{"formula": "BaTiO3 (at 600 nm, along c)", "source": "lab-measured", "refractive index": 2.372}
{"formula": "KAlSiO4 (at 589 nm, kalsilite, along c)", "source": "lab-measured", "refractive index": 1.53}
{"formula": "HKMg(CO3)2(H2O)4 (at 589 nm, least principal value)", "source": "lab-measured", "refractive index": 1.43}
{"formula": "Al(OH)3 (at 589 nm, gibbsite, anisotropic crystal)", "source": "lab-measured", "refractive index": 1.57}
{"formula": "Na2B5O8(OH)(H2O) (at 589 nm, biringuccite, monoclinic crystal)", "source": "lab-measured", "refractive index": 1.539}
{"formula": "Mn2SiO4 (at 589 nm, tephroite, greatest principal value)", "source": "lab-measured", "refractive index": 1.797}
{"formula": "Au (Fm-3m, at 1000 nm, fcc, 293 K)", "source": "lab-measured", "refractive index": 0.24}
{"formula": "Ca5(PO4)3F (at 587.6 nm)", "source": "lab-measured", "refractive index": 1.63}